Laboratory data

SiO2 (at 589 nm, β-cristobalite (low-temperature, tetragonal), in the basal plane) | experimental | refractive index 1.487
Mn3Al2(SiO4)3 (Ia-3d, at 589 nm, spessartine garnet, natural gemstone) | experimental | refractive index 1.8
CuSO4(H2O)7 (at 589 nm, middle principal value) | experimental | refractive index 1.48
Al2Si2O5(OH)4 (kaolinite, orientation-averaged, visible, relative to air) | experimental | refractive index 1.56